Laboratory data

composition & method & smallest direct gap [eV] \\
\hline
FeSi2 (Cmce, film, β, direct transition at Y point, film on Si, photoreflectance, 77 K) & experiment & 0.9 \\
BiOBr (optical absorption, 293 K) & experiment & 3.0 \\